HoAuSn (F-43m, powder, MgAgAs type) by measurement -> unit cell a = 6.624 Å
AgBiS2 (P-3m1, matildite) by measurement -> unit cell a = 8.12 Å, c = 19.06 Å